Experimental results

compound	thermal conductivity (experimental) [W/(m K)]
CaF2 (along [100], 80 K)	60